Experimental results

Experiments find that Si (approximate value) has a Young's modulus of 150 GPa.
Experiment gives Mg (polycrystal, forged, 99.95% pure, 293 K) a Young's modulus of 45 GPa.
Experiments find that TiSi2 has a Young's modulus of 265 GPa.
Experiment gives Si3N4 (bulk) a Young's modulus of 310 GPa.